Some typical values of the band gap are 0 eV for LaPt4Ge12 and 0 eV for GeRh.